CsCdTmTe3 is a semiconductor whose bandgap is about 2.01 eV.

TmTe is a narrow-gap material with a bandgap of 0.3 eV.